Laboratory data

According to lab measurements, La2CuRuO6 (P21/c) has a Curie temperature of 16 K.
In the laboratory, La0.9Sr0.1MnO3 shows a Curie temperature of 130 K.